Reported measurements

| formula | linear thermal expansion coefficient [10⁻⁶/K], experimental |
|---|---|
| Al2O3 (ceramic, 99.5% pure sintered) | 7.8 |
| Pu (α) | 51 |
| Al2O3 (R-3c, sapphire, rod axis 59 degrees from c-axis; relative to length at 293 K, along 59° from c, 1000 K) | 9.05 |
| Sr (850 K) | 20 |
| U (along c, 300 K) | 18 |
| LiNbO3 (in the basal plane, 600 K) | 19 |
| C (pyrolytic graphite, perpendicular to deposition surface, along c) | 27 |
| Li0.25Mg2Al4.25Si4.75O18 (hexagonal cordierite (indialite structure), average over axes, (2a+c)/3, 298 to 998 K) | 0.52 |
| SiO2 (α-quartz, along c, 293 K) | 7.07 |
| Nb (1000 K) | 8.6 |
| SiO2 (amorphous, glass, below Tg, 300 to 500 K) | 0.5 |
| TiO2 (P42/mnm, rutile) | 8.4 |
| Sc2O3 (Ia-3, C-type rare earth, common value for Eu2O3 and Sc2O3, 701 to 1473 K) | 9.7 |
| V (800 K) | 10.9 |
| ThO2 (298 K) | 8.2 |
| Cu (99.9% pure, 273 to 373 K) | 17 |
| Al2O3 (ceramic, typical value, 1473 K) | 10 |
| Pr (298 K) | 6.7 |
| U (orthorhombic, along b) | -0.2 |
| Se (mean up to 100 C) | 37 |
| Zn | 37 |
| AlN (298 to 873 K) | 4.83 |
| HoB4 (293 to 1273 K) | 7.85 |
| ZrO2 (ceramic, tetragonal, 298 to 1273 K) | 11 |